Measured properties

K2GeF6 (P-3m1, powder, hexagonal P-3m1, Mn4+ doped phosphor) | measured | unit cell a = 5.632 Å, c = 4.668 Å
YHg3 (P63/mmc, Ni3Sn type) | measured | unit cell a = 6.528 Å, c = 4.86 Å
N3P3Cl5Br | measured | unit cell a = 14.24 Å, b = 13 Å, c = 6.28 Å
La0.8Ca0.2Cr0.87Co0.1Cu0.03O3 (powder, orthorhombic perovskite) | measured | unit cell a = 5.484 Å, b = 7.769 Å, c = 5.511 Å
NaNO2 (ferroelectric orthorhombic, 299 K) | measured | unit cell a = 5.39 Å, b = 5.578 Å, c = 3.57 Å
HBO2 (P-43n, metaborite) | measured | unit cell a = 8.885 Å
Sr0.6Ba0.4Nb2O6 (P4bm, tetragonal tungsten bronze) | measured | unit cell c = 3.938 Å
Nb44Cu6Al36C14 (Fd-3m, eta (filled Ti2Ni type)) | measured | unit cell a = 11.75 Å
Fe0.75Al0.2Si0.05 (Fm-3m, D03) | measured | unit cell a = 5.758 Å
Li2Mo6Se6 (P63/m) | measured | unit cell a = 8.513 Å, c = 4.48 Å
NaAlSi3O8 (albite) | measured | unit cell a = 8.14 Å, b = 12.79 Å, c = 7.16 Å
BC2N (cubic) | measured | unit cell a = 3.599 Å
CeCo3H4.4 (R-3m, PuNi3 type) | measured | unit cell a = 4.961 Å, c = 32.69 Å
FeCl2 (lawrencite, rhombohedral) | measured | unit cell a = 3.593 Å, c = 17.58 Å
TmS (cubic) | measured | unit cell a = 5.412 Å
Y2SiO5 (monoclinic B2/b, B2/b setting, monoclinic angle is gamma) | measured | unit cell a = 14.371 Å, b = 10.388 Å, c = 6.71 Å